OsAs₂
Band gap: 0.9 eV

arsenic triselenide (As₂Se₃)
Band gap: 2.1 eV